Reported measurements

Q: What density has been measured for Ca1.55Gd0.45MnO4 (orthorhombic, calculated from lattice constants)?
A: 4.97 g/cm³.

Q: What density has been measured for Th2N2Te (I4/mmm, (Na0.25Bi0.75)2O2Cl type)?
A: 9.44 g/cm³.

Q: What density has been measured for CdCl2 (hexagonal)?
A: 4.07 g/cm³.

Task: give the experimental result for Co(NH3)6(NO3)3.
Answer: density 1.804 g/cm³

Q: What density has been measured for LaCl3?
A: 3.86 g/cm³.

Q: What density has been measured for Cu (polycrystal, electrodeposited, sulfate bath, no addition agents)?
A: 8.922 g/cm³.

Q: What density has been measured for SrTiO3 (298 K)?
A: 5.123 g/cm³.

Q: What density has been measured for SiC (moissanite, hexagonal)?
A: 3.22 g/cm³.